Experimental results

Al2O3 (R-3c, corundum) by measurement -> bulk modulus 252 GPa
Mg3.5Fe3.5Si8O22(OH)2 (C2/m, cummingtonite) by measurement -> bulk modulus 78 GPa
Fe2SiO4 (Fd-3m, spinel, pressure derivative assumed 4) by measurement -> bulk modulus 197 GPa
CaSe by measurement -> bulk modulus 51 GPa
MnO (manganosite, periclase group, adiabatic, from compression data, Birch-Murnaghan fit) by measurement -> bulk modulus 142 GPa
Sr(NO3)2 (from single-crystal elastic constants, 293 K) by measurement -> bulk modulus 34 GPa
NaAlSi2O6 (powder, jadeite, K0' = 5) by measurement -> bulk modulus 125 GPa
Au (adiabatic, from single-crystal constants, 298 K) by measurement -> bulk modulus 172 GPa
Mg by measurement -> bulk modulus 33 GPa
KF (carobbiite) by measurement -> bulk modulus 29 GPa
As (298 K) by measurement -> bulk modulus 63 GPa
Gd3Sc2Al3O12 (Ia-3d, garnet) by measurement -> bulk modulus 192 GPa
CaF2 (Fm-3m, fluorite, adiabatic, from single-crystal elastic constants, 298 K) by measurement -> bulk modulus 84 GPa
BaFCl by measurement -> bulk modulus 62 GPa
B (298 K) by measurement -> bulk modulus 196 GPa
Co74Fe6B20 (amorphous, derived from measured elastic constants, 298 K) by measurement -> bulk modulus 162 GPa